Experimental results

composition	isomer shift (measured) [mm/s]
K4Fe(CN)6 (relative to iron metal at 290 K, for Fe, 77 K)	0.06
SnO (amorphous, film, relative to BaSnO3; as-deposited, film also contains SnO2 and Sn, for Sn, 295 K)	2.73
Rb(NpO2)(NO3)3 (relative to NpO2, for Np, 4.2 K)	-32
NH4TeF5 (against 125I/Cu, for Te, 80 K)	1.09